BaMgF4 (isothermal, 293 K) | experimental | piezoelectric coefficient e35 -0.14 C/m²